Reported measurements

- Al2SiO5 (Pnnm, andalusite, 298 K): standard entropy (measured) 91.39 J/(mol K)
- Mg3Al2Si3O12 (pyrope, calorimetric, 298 K): standard entropy (measured) 266.28 J/(mol K)